Some typical values of the band gap are 2.8 eV for La2S3, 1.6 eV for Ag5SbS4, 3.45 eV for Li2In2GeS6 and 1.3 eV for RuS2.